Measured properties

BN (hexagonal, higher-energy of two plasmon peaks) by measurement -> bulk plasmon energy 26 eV
Be (film, volume plasmon, from optical data) by measurement -> bulk plasmon energy 19.2 eV
Fe by measurement -> bulk plasmon energy 23 eV
NaBr by measurement -> bulk plasmon energy 14.3 eV